Measured properties

As measured, Mg3Mn3B2O10 (at 589 nm, pinakiolite, natural mineral, greatest principal value) is found to have a refractive index of 2.065.
As measured, Si (at 75472 nm) is found to have a refractive index of 3.4187.
Na6Mg(SO4)4 (at 589 nm, vanthoffite, greatest principal value) was studied experimentally, and its refractive index equals 1.489.
As measured, (NH4)2Th(SO4)3(H2O)5 (least principal value) is found to have a refractive index of 1.541.